Reported measurements

Al0.9889Mg0.0111 (293 K) by measurement -> resistivity 3.2 μΩ cm
Fe0.923Si0.077 (4 wt% Si, 298 K) by measurement -> resistivity 60 μΩ cm